compound	unit cell (lab-measured)
CeFeO3	a = 5.519 Å, b = 5.536 Å, c = 7.819 Å
SrI2(H2O)6	a = 8.53 Å, c = 4.3 Å
Ge (cF8)	a = 5.657 Å
Hg3S2I2 (orthorhombic)	b = 18.77 Å
KAlSi3O8 (orthoclase, unheated natural specimen)	a = 8.562 Å, b = 12.996 Å, c = 7.193 Å
Np (Im-3m, γ, 873 K)	a = 3.525 Å
Cs3In3P12O36	a = 14.885 Å
Ca3Al2(OH)12 (Ia-3d, hydrogarnet, 298 K)	a = 12.57 Å